By experiment, one obtains for CaBa(CO3)2 (barytocalcite) a unit cell of a = 8.092 Å, b = 5.234 Å, c = 6.54 Å.
Measurements on ZrSiO4 (I41/amd, zircon, natural lunar, pink) yield a unit cell of c = 6.003 Å.
Measurements on Ni2P2O7 (δ (IV)) yield a unit cell of a = 5.212 Å, b = 9.913 Å, c = 4.475 Å.
By experiment, one obtains for Mg2Si (Fm-3m, anti-fluorite, 298 K) a unit cell of a = 6.35 Å.